[measured] Cu (mean value): Young's modulus = 125 GPa
[measured] Pt (polycrystal): Young's modulus = 167.14 GPa